Experimental results

| compound | superconducting temperature [K], experimental |
|---|---|
| Na2CsC60 (fcc, sample 1 of 2, same nominal composition) | 10 |
| ZrB | 3.3 |
| V2.7Ti0.3Si | 11 |
| CaSi2 (Cc type, tetragonal) | 1.6 |
| Nb3S4 | 3.6 |
| CeNi2B2C (I4/mmm, LuNi2B2C type) | 0.1 |
| La1.89Ce0.11CuO4 (film, film on MgO with 20 nm BaTiO3 buffer) | 18 |
| La2CuO4 (oxygenated at 1225 K in 130 atm O2, excess oxygen) | 38 |
| CeCu2Si2 (I4/mmm, ThCr2Si2 type, approximate, zero resistivity) | 0.5 |
| Th (Fm-3m, α (fcc), zero field) | 1.4 |
| LuOs2 (P63/mmc, C14) | 3.5 |
| HgBa2CuO4.18 | 97 |